Measured properties

composition, source, band gap [eV]
Sr8.01Ge2.04Bi7.95Se24 (orthorhombic), lab-measured, 0.41
"NaCl (Fm-3m, NaCl type)", lab-measured, 8.5